Reported measurements

Experiment gives Ni0.78Cr0.22 (373 K) a thermal conductivity of 14 W/(m K).
Experiment gives Ti (P63/mmc, α (hcp), 300 K) a thermal conductivity of 22 W/(m K).
Experiments find that Al2O3 (ceramic, 99.9 wt% pure, 373 K) has a thermal conductivity of 27.6 W/(m K).
Experiment gives SiO2 (amorphous, vitreous silica, approximate, 273 K) a thermal conductivity of 1.3 W/(m K).
Experiments find that Ag0.9963Au0.0037 (80 K) has a thermal conductivity of 350 W/(m K).
Experiments find that Ta (normal state; typical value, depends on purity and specimen size, 1 K) has a thermal conductivity of 11 W/(m K).
Experiments find that K (electronic part, phonon-limited, high-temperature value above Debye temperature) has a thermal conductivity of 100 W/(m K).
Experiments find that Al2O3 (ceramic, sintered, 5-30 um, 150 K) has a thermal conductivity of 70 W/(m K).
Experiments find that KBr (83 K) has a thermal conductivity of 9.62 W/(m K).
Experiment gives NaNO3 (solid) a thermal conductivity of 0.56 W/(m K).
Experiment gives AlN (amorphous, film, 300 nm sputtered film, in-plane, converted from thermal diffusivity, 298 K) a thermal conductivity of 8.4 W/(m K).
Experiment gives CaCO3 (R-3c, calcite, in the basal plane, 298 K) a thermal conductivity of 3.2 W/(m K).
Experiment gives Al2O3 (ceramic, 99.5% purity, 1273 K) a thermal conductivity of 6 W/(m K).
Experiments find that EuB6 (ceramic, total, hot-pressed, 298 K) has a thermal conductivity of 23 W/(m K).
Experiments find that BeO (ceramic, dense, 1273 K) has a thermal conductivity of 20.5 W/(m K).
Experiments find that TiO2 (ceramic, commercial substrate) has a thermal conductivity of 3.4 W/(m K).
Experiments find that UO2 (ceramic, 0% porosity, 873 K) has a thermal conductivity of 4.18 W/(m K).
Experiments find that Al2O3 (ceramic, 99.9% alumina, ivory grade, 673 K) has a thermal conductivity of 13.4 W/(m K).
Experiments find that Be (polycrystal, grades I-70-H and I-220-H, 298 K) has a thermal conductivity of 216 W/(m K).
Experiment gives K2Bi6.4Sb1.6Se13 (oriented ingot, normal to needle direction, along perpendicular to b, 298 K) a thermal conductivity of 0.64 W/(m K).
Experiment gives Al6Si2O13 (ceramic, mullite, 1273 K) a thermal conductivity of 3.98 W/(m K).
Experiment gives Au a thermal conductivity of 311.5 W/(m K).
Experiment gives Ag3.9Mo9Se11 (total, nominal Ag content, 300 K) a thermal conductivity of 0.8 W/(m K).
Experiments find that SiC (ceramic) has a thermal conductivity of 55.68 W/(m K).